Q: What saturation moment per atom has been measured for Gd (along easy axis)?
A: 7.55 μB.

Task: give the experimental result for MnFeCrO4 (spinel, 4 K).
Answer: saturation moment per atom 0.0357 μB

Q: What saturation moment per atom has been measured for UGe2 (orthorhombic, ordered moment)?
A: 0.493 μB.

Task: give the experimental result for Co (Im-3m, film, bcc, metastable (110) film on GaAs(110)).
Answer: saturation moment per atom 1.53 μB

Q: What saturation moment per atom has been measured for Co (extrapolated to 0 K, 0 K)?
A: 1.715 μB.

Q: What saturation moment per atom has been measured for Pd0.9445Ni0.0555?
A: 0.14 μB.

Q: What saturation moment per atom has been measured for YCo3NiB?
A: 0.283 μB.

Q: What saturation moment per atom has been measured for Ni2MnGa?
A: 1.05 μB.

Task: give the experimental result for Co0.4Zn0.6Fe2O4 (spinel).
Answer: saturation moment per atom 0.826 μB

Q: What saturation moment per atom has been measured for Mn0.632Mg0.522Fe1.846O4.0023 (ceramic, extrapolated to 0 K from 77-293 K, 0 K)?
A: 0.401 μB.

Q: What saturation moment per atom has been measured for YFe11Ti?
A: 1.46 μB.

Q: What saturation moment per atom has been measured for Gd5Si1.72Ge2.28 (monoclinic, in 5.6 T field, 4.5 K)?
A: 4.14 μB.